Values from experiment

Cr0.3Pt0.7 (ordered alloy, 20 K) by measurement -> saturation moment per atom 0.52 μB